Reported measurements

As measured, Na1.8Ca0.1Fe4.6Mg0.3Si8O22(OH)2 (amphibole, octahedral Fe3+, for Fe, 298 K) is found to have a quadrupole splitting of 0.44 mm/s.